Measured properties

| formula | band gap [eV], experimental |
|---|---|
| Tl3VS4 (I-43m) | 1.8 |
| In2Te3 (α (ordered, low-temperature), thermal gap from slope of log RT^3/2 against 1/T, intrinsic region, Hall coefficient vs temperature) | 1.12 |
| EuS (bulk) | 1.65 |
| NiO (indirect, p-type) | 3.47 |
| Si (p-type) | 1.2 |
| Al0.27Ga0.73As (film, photoemission yield spectroscopy, 120 K) | 1.84 |
| InP (0 K value from Varshni fit, 0 K) | 1.42 |
| Fe0.94Mn0.06Si2 | 0.8 |
| ZnS (cubic, direct, 0 K) | 3.78 |
| LiIO3 (298 K) | 4.37 |
| MgO | 7.3 |
| Ga2O3 (β) | 4.7 |
| I | 1.25 |
| CuInSe2 (A exciton energy plus 17 meV binding energy, p-type, photoluminescence, 1.5 K) | 1.06 |
| WS2 (approximate) | 1.3 |
| AlN (P63mc, wurtzite, direct, 300 K) | 6.04 |
| CuInTe2 (direct, optical and electrical conductivity) | 1.04 |
| Nd2Mo3O9 | 2.82 |
| Bi2Te3 | 0.1 |
| Cs2Sn2S6 (triclinic) | 2.44 |
| BiOBr (P4/nmm, matlockite, indirect) | 2.64 |
| C (diamond, 298 K) | 5.48 |
| Al0.48In0.52As (300 K) | 1.46 |
| GaN (unstrained, undoped, free-exciton photoluminescence, 2 K) | 3.5 |